As measured, Pb (Bloch-Grüneisen characteristic temperature from resistivity fit, resistivity) is found to have a Debye temperature of 86 K.

CsBr was studied experimentally, and its Debye temperature equals 148.8 K.

As measured, Be (calorimetric) is found to have a Debye temperature of 1400 K.

C70 (fullerite, low-temperature monoclinic, from T^3 law below 8 K, intermolecular modes, calorimetric) was studied experimentally, and its Debye temperature equals 70 K.

Mn (calorimetric) was studied experimentally, and its Debye temperature equals 350 K.

C (Fd-3m, diamond, approximate) was studied experimentally, and its Debye temperature equals 2300 K.

As measured, Fe (mostly from very low temperature heat capacity, calorimetric) is found to have a Debye temperature of 470 K.

As measured, MnF2 (P42/mnm, rutile, Hill average of single-crystal constants, elastic, 293 K) is found to have a Debye temperature of 392.4 K.

As measured, Ag (Fm-3m, fcc) is found to have a Debye temperature of 225 K.

LuH2 was studied experimentally, and its Debye temperature equals 361 K.

Ni (representative value) was studied experimentally, and its Debye temperature equals 370 K.

Ag (low-temperature value) was studied experimentally, and its Debye temperature equals 225 K.